Laboratory data

- YBa2Cu3O6.35 (plane Cu2 ordering, oxygen superstructure): Néel temperature (experimental) 390 K
- CaCr2O4 (β): Néel temperature (experimental) 21 K